Laboratory data

[measured] KBr (Fm-3m, NaCl type, 298 K): elastic constant C11 = 34.68 GPa
[measured] RbBr (Fm-3m, NaCl type, 298 K): elastic constant C11 = 31.4 GPa